Experiments find that Sn (I41/amd, white tin, for Ag, along c) has a diffusion prefactor D0 of 0.0071 cm²/s.

Experiments find that Fe0.7365Ni0.241Nb0.0225 (for Fe, 1273 to 1473 K) has a diffusion prefactor D0 of 34800 cm²/s.

Experiment gives Ti0.85Fe0.15 (beta, for Fe, 1198 to 1473 K) a diffusion prefactor D0 of 52.5 cm²/s.

Experiments find that Ti (Im-3m, β, above about 1200 C, for Mo) has a diffusion prefactor D0 of 0.24 cm²/s.

Experiment gives AgI (β, for Ag, 293 to 418 K) a diffusion prefactor D0 of 0.32 cm²/s.

Experiments find that Zn (for Au, along c, 588 to 688 K) has a diffusion prefactor D0 of 0.97 cm²/s.

Experiments find that Ni0.983W0.017 (polycrystal, for Ni, 1369 to 1668 K) has a diffusion prefactor D0 of 30 cm²/s.

Experiment gives Ag2S (α (cubic, high-temperature), for S) a diffusion prefactor D0 of 0.00024 cm²/s.

Experiment gives SiO2 (amorphous, type 1 silica, for Na, 843 to 1273 K) a diffusion prefactor D0 of 0.0344 cm²/s.

Experiments find that Ca5(PO4)3F (apatite, 4He, natural Durango apatite, for He) has a diffusion prefactor D0 of 31.6 cm²/s.

Experiment gives W (for U, 2243 to 3003 K) a diffusion prefactor D0 of 0.018 cm²/s.

Experiment gives Fe (polycrystal, for Pt, 1053 to 1693 K) a diffusion prefactor D0 of 2.7 cm²/s.

Experiment gives ZnO (chemical interdiffusion, annealed in Zn vapor, for Zn, 1053 to 1373 K) a diffusion prefactor D0 of 0.015 cm²/s.

Experiments find that PbS (for Cu, 373 to 673 K) has a diffusion prefactor D0 of 0.005 cm²/s.

Experiment gives Ag (for H, 661 to 873 K) a diffusion prefactor D0 of 0.00282 cm²/s.

Experiments find that InAs (for Cd, 900 to 1200 K) has a diffusion prefactor D0 of 0.0006 cm²/s.